According to lab measurements, Pb5Sn3Sb2S14 has a band gap of 0.7 eV.

In the laboratory, Si3N4 (amorphous, film, LPCVD, contains 4-8 at.% H) shows a band gap of 5.0 eV.

In the laboratory, InAs (undoped) shows a band gap of 0.3 eV.

According to lab measurements, Te (0 K) has a band gap of 0.3 eV.

According to lab measurements, Si28C15N57 (film, direct, nanocrystalline film, piezoreflectance) has a band gap of 4.4 eV.

According to lab measurements, LiF (Fm-3m, NaCl structure) has a band gap of 13.6 eV.

In the laboratory, GaN (direct, 0 K) shows a band gap of 3.5 eV.

According to lab measurements, ZnS (film, electrodeposited layer) has a band gap of 3.8 eV.

According to lab measurements, InSe (R3m, γ, PL peak energy, exfoliated multilayer flake about 20 nm thick, photoluminescence, 298 K) has a band gap of 1.2 eV.

In the laboratory, CdTe shows a band gap of 1.5 eV.

According to lab measurements, MgO has a band gap of 7.8 eV.

According to lab measurements, GaAs0.6P0.4 (direct) has a band gap of 1.9 eV.

According to lab measurements, ZnSe has a band gap of 2.8 eV.

According to lab measurements, Bi12SiO20 (sillenite) has a band gap of 3.2 eV.

According to lab measurements, In0.535Ga0.465As (direct) has a band gap of 0.7 eV.

In the laboratory, Sr2ZnGe2OS6 (tetragonal) shows a band gap of 3.7 eV.